Fe3O4 (single value reported, sites not resolved, for Fe) by measurement -> hyperfine field 473 kOe